[experimental] Te (at 400 nm): reflectance = 49 %
[experimental] C (P63/mmc, at 500 nm, graphite, along c): reflectance = 7 %
[experimental] Ir (at 6750 nm): reflectance = 95 %
[experimental] PbHgCu3BiSe5 (at 580 nm, petrovicite, R1, polished section): reflectance = 45 %
[experimental] Ag (at 320 nm): reflectance = 4 %
[experimental] Cu5FeS4 (at 589 nm, bornite, tetragonal): reflectance = 24 %
[experimental] Lu (at 600 nm, smooth surface, 298 K): reflectance = 61 %
[experimental] Co (at 600 nm, polished surface, 293 K): reflectance = 62 %